{"formula": "TiO2 (300 K)", "source": "lab-measured", "density [kg/m³]": 4157}
{"formula": "Fe (293 K)", "source": "lab-measured", "density [kg/m³]": 7873}
{"formula": "Cu (1200 K)", "source": "lab-measured", "density [kg/m³]": 8470}
{"formula": "Al2(SO4)3(H2O)16 (keramolite)", "source": "lab-measured", "density [kg/m³]": 1690}
{"formula": "Al23O27N5 (Fd-3m, polycrystal, γ-AlON, cubic spinel structure)", "source": "lab-measured", "density [kg/m³]": 3670}
{"formula": "PbCrO4 (288 K)", "source": "lab-measured", "density [kg/m³]": 6120}
{"formula": "Ca5(Si5O16H2)(H2O)4 (1.1-nm tobermorite (normal), orthorhombic, pseudocell, typical data)", "source": "lab-measured", "density [kg/m³]": 2380}
{"formula": "ThO2 (cubic, 298 K)", "source": "lab-measured", "density [kg/m³]": 9860}
{"formula": "HgO (orthorhombic, 277 K)", "source": "lab-measured", "density [kg/m³]": 11100}
{"formula": "La2O3 (P-3m1, hexagonal, lanthania type)", "source": "lab-measured", "density [kg/m³]": 6510}
{"formula": "Ca2Fe2O5 (Pnma, orthorhombic)", "source": "lab-measured", "density [kg/m³]": 4026}
{"formula": "Cu0.581Ni0.419 (293 K)", "source": "lab-measured", "density [kg/m³]": 8920}
{"formula": "ZrO2 (P42/nmc, tetragonal, calculated from the unit cell)", "source": "lab-measured", "density [kg/m³]": 6100}
{"formula": "H2 (β, hexagonal)", "source": "lab-measured", "density [kg/m³]": 89}
{"formula": "Cu0.71Zn0.29 (polycrystal, 70/30 brass)", "source": "lab-measured", "density [kg/m³]": 8500}
{"formula": "Se (grey)", "source": "lab-measured", "density [kg/m³]": 4810}
{"formula": "Zn (approximate, cast)", "source": "lab-measured", "density [kg/m³]": 7142}
{"formula": "TiN", "source": "lab-measured", "density [kg/m³]": 5430}
{"formula": "Cd (299 K)", "source": "lab-measured", "density [kg/m³]": 8642}
{"formula": "HgS (cinnabar)", "source": "lab-measured", "density [kg/m³]": 8170}
{"formula": "Ta (293 K)", "source": "lab-measured", "density [kg/m³]": 16500}
{"formula": "SnO (273 K)", "source": "lab-measured", "density [kg/m³]": 6446}
{"formula": "Al2O3 (single crystal or bulk)", "source": "lab-measured", "density [kg/m³]": 4000}
{"formula": "H2 (solid, at the triple point, 13.947 K)", "source": "lab-measured", "density [kg/m³]": 86.79}